KBr (near infrared transmission peak) | measured | refractive index 1.54
Bi (at 632.8 nm) | measured | refractive index 1.8
NH4Br (at 589.3 nm, solid, 300 K) | measured | refractive index 1.711
Cu(UO2)2(AsO4)2(H2O)8 (P4/nmm, at 589 nm, metazeunerite, natural, Tintic; water content may vary, along c) | measured | refractive index 1.63
MgF2 (at 104.8 nm) | measured | refractive index 1.2
Si (at 3000 nm, 298 K) | measured | refractive index 3.4324
Ca4Al2O7(SiO2)(H2O)12 (at 589 nm, along c) | measured | refractive index 1.523
Ca4Al6O12(SO4) (at 589 nm, yeelimite, cubic) | measured | refractive index 1.568